Measured properties

Experiment gives TiO2 a birefringence of 0.287.

Experiments find that Al2O3 (corundum) has a birefringence of 0.008.

Experiments find that ZrSiO4 (I41/amd, at 589 nm, zircon) has a birefringence of 0.06.

Experiments find that CaTiSiO5 (at 589 nm, titanite) has a birefringence of 0.134.

Experiment gives ZrSiO4 (zircon, normal (not metamict) type) a birefringence of 0.058.

Experiment gives CuAl6(PO4)4(OH)8(H2O)4 (turquoise, natural gem mineral) a birefringence of 0.04.

Experiment gives Al2Si4O10(OH)2 (at 589 nm, pyrophyllite, gamma minus alpha) a birefringence of 0.05.

Experiments find that SiO2 (at 589 nm, quartz) has a birefringence of 0.009.

Experiments find that CaSO4(H2O)0.5 (at 589 nm, monoclinic) has a birefringence of 0.02.

Experiments find that Ca0.07Zr0.93O1.93 (quenched from melt, apparent rhombic form, gamma - alpha) has a birefringence of 0.013.

Experiments find that KMgBr3(H2O)6 (at 589 nm) has a birefringence of 0.05.

Experiments find that KAlSi3O8 (orthoclase, moonstone) has a birefringence of 0.005.